Reported measurements

Th (Im-3m, β, bcc, solid at melting point, 2028 K) | measured | density 11 g/cm³
Al (polycrystal, 99.992% pure, wrought) | measured | density 2.7 g/cm³
Ru (hcp, 293 K) | measured | density 12 g/cm³
Ba(Nd0.5Ta0.5)O3 (perovskite-type) | measured | density 7.4 g/cm³
Zn4Si2O7(OH)2(H2O) (Imm2, hemimorphite, X-ray density from cell) | measured | density 3.5 g/cm³
Rb22W32O107 (I-4) | measured | density 6.1 g/cm³
Ti (relative density, 298 K) | measured | density 4.5 g/cm³
Lu2O3 (Ia-3, bixbyite) | measured | density 9.4 g/cm³
MnO2 (pyrolusite, from specific gravity) | measured | density 4.8 g/cm³
GaN (P63mc, hexagonal) | measured | density 6.1 g/cm³
CaAl2Si2O8(H2O)4 (gismondine) | measured | density 2.2 g/cm³
TaC (face-centred cubic) | measured | density 14 g/cm³
Cu5ErSe4 (hexagonal, Cu5RTe4 type) | measured | density 6.6 g/cm³
NH4MnO4 (288 to 298 K) | measured | density 2.2 g/cm³
Be(OH)2 (P212121, behoite (β), natural mineral) | measured | density 1.9 g/cm³
TeCl4 | measured | density 3 g/cm³